Reported measurements

composition, source, Young's modulus [GPa]
GaN, measured, 294